V (bcc, for V, 1323 to 1823 K) by measurement -> diffusion prefactor D0 1.79 cm²/s
Mg2SiO4 (olivine, M2 site, for Fe, 1173 to 1273 K) by measurement -> diffusion prefactor D0 0.011 cm²/s